Reported measurements

Q: What bond length has been measured for CrF2 (monoclinic distorted rutile, shortest of three pairs of distances, for Cr-F)?
A: 1.98 Å.

Task: give the experimental result for GaAs (zincblende, for Ga-As).
Answer: bond length 2.45 Å

Q: What bond length has been measured for Mn3Mg3O4(BO3)2 (pinakiolite, Mn2+ site, octahedral, shortest bond, for Mn-O)?
A: 2 Å.

Task: give the experimental result for MnO (Fm-3m, manganosite, six equal cation-anion distances, for Mn-O).
Answer: bond length 2.223 Å

Task: give the experimental result for La0.977Mn0.977O3 (Pnma, orthorhombic perovskite, shortest of three Mn-O distances, for Mn-O, 300 K).
Answer: bond length 1.9683 Å

Q: What bond length has been measured for TbNiC2 (for C-Ni)?
A: 1.947 Å.

Task: give the experimental result for Na2B18Se16 (P-3, average, seleno bridge, for B-Se, 298 K).
Answer: bond length 1.955 Å

Task: give the experimental result for Nb3I8 (β, within Nb3 cluster, for Nb-Nb).
Answer: bond length 3 Å